Experimental results

In the laboratory, Ag3PO4 (298 K) shows a density of 6.37 g/cm³. According to lab measurements, CuP2 (monoclinic, 298 K) has a density of 4.2 g/cm³. According to lab measurements, Gd3Ga5O12 (garnet) has a density of 7 g/cm³. In the laboratory, AgHgSI (high-temperature modification, orthorhombic, directly measured density) shows a density of 6.67 g/cm³. In the laboratory, Sb4O4(SO4)(OH)2 (klebelsbergite, measured specific gravity) shows a density of 4.62 g/cm³. In the laboratory, Al2(PO4)(VO4)(H2O)8 (P2/m, schoderite) shows a density of 1.88 g/cm³. According to lab measurements, LiI (6Li isotope, Eu-doped scintillator) has a density of 4.08 g/cm³. In the laboratory, NaAlH4 (tetragonal) shows a density of 1.28 g/cm³. In the laboratory, Ni (purity >98%) shows a density of 8.9 g/cm³. According to lab measurements, CoFe2O4 (Fd-3m, polycrystal, spinel, X-ray density, 298 K) has a density of 5.3 g/cm³. In the laboratory, Bi0.9Dy0.1FeO3 (ceramic, X-ray density, nominal composition, minor impurity phases present) shows a density of 8.3 g/cm³. According to lab measurements, CaSi (Cmcm, orthorhombic) has a density of 2.32 g/cm³. In the laboratory, BaSiF6 (294 K) shows a density of 4.29 g/cm³. According to lab measurements, UB2 has a density of 12.692 g/cm³. According to lab measurements, CaF2 (theoretical density) has a density of 3.2 g/cm³. According to lab measurements, Pd80P20 (amorphous) has a density of 10.22 g/cm³. In the laboratory, C (diamond, transparent diamond) shows a density of 3.52 g/cm³. In the laboratory, SmS shows a density of 5.69 g/cm³. According to lab measurements, CaTiSiO5 (P21/c, titanite) has a density of 3.55 g/cm³. According to lab measurements, NaMgF3 (Pnma, neighborite, perovskite type (Pcmn), 291 K) has a density of 3.058 g/cm³. In the laboratory, Ge (printed as specific gravity) shows a density of 5.32 g/cm³. According to lab measurements, Sr(NO3)2 (cubic, listed as specific gravity) has a density of 2.986 g/cm³. In the laboratory, ZnS (polycrystal, standard grade) shows a density of 4.08 g/cm³. In the laboratory, UCuP2 (tetragonal) shows a density of 9.01 g/cm³.